Values from experiment

composition	Vickers hardness (experimental) [GPa]
NaCl (load 147 mN)	0.213
BaTiO3 (polycrystal)	7.9